Values from experiment

Experiments find that ZrN has a standard entropy of 38.62 J/(mol K).
Experiments find that LiAlH4 (298 K) has a standard entropy of 78.7 J/(mol K).
Experiment gives Ho2O3 (Ia-3, 298 K) a standard entropy of 158.2 J/(mol K).
Experiment gives AlAs (cubic, 298 K) a standard entropy of 60.2 J/(mol K).
Experiments find that MgSO4 (298 K) has a standard entropy of 92.3 J/(mol K).
Experiments find that FeAl2O4 (spinel, normal spinel, includes magnetic entropy, 298 K) has a standard entropy of 113.9 J/(mol K).
Experiment gives VI2 (298 K) a standard entropy of 134 J/(mol K).
Experiment gives NbO2 (I, 298.15 K) a standard entropy of 54.506 J/(mol K).